Task: give the experimental result for ZrC.
Answer: hardness 2100 kgf/mm²